Fe (Im-3m, bcc, 293 to 373 K) | experimental | thermal conductivity 78 W/(m K)
Mg (673 K) | experimental | thermal conductivity 148 W/(m K)
Ca5(PO4)3F (along c) | experimental | thermal conductivity 2 W/(m K)
Al2O3 (at theoretical density, 873 K) | experimental | thermal conductivity 9.12 W/(m K)
Si3N4 (ceramic, hot pressed, open porosity below 0.5%, 293 to 1373 K) | experimental | thermal conductivity 15 W/(m K)
Y2O3 (cubic, 823 K) | experimental | thermal conductivity 4 W/(m K)
Sn (194 K) | experimental | thermal conductivity 73 W/(m K)
C (monolayer, graphene, suspended, CVD-grown, 3.8 um hole, in the basal plane, 350 K) | experimental | thermal conductivity 2500 W/(m K)
Dy (α, hexagonal) | experimental | thermal conductivity 11 W/(m K)
NaCl (343 K) | experimental | thermal conductivity 5.44 W/(m K)
Al2O3 (corundum, 99% Al2O3, 293 K) | experimental | thermal conductivity 41.9 W/(m K)
SiC (polycrystal, CVD material) | experimental | thermal conductivity 145 W/(m K)
Ge (n-type doped bare substrate, 320 K) | experimental | thermal conductivity 56.7 W/(m K)
SiO2 (quartz, in the basal plane, 273 K) | experimental | thermal conductivity 6.82 W/(m K)
PbBi2S4 (galenobismutite, lattice part, 710 K) | experimental | thermal conductivity 0.5 W/(m K)
BN (ceramic, hexagonal, hot-pressed, parallel to pressing, 1273 K) | experimental | thermal conductivity 12.1 W/(m K)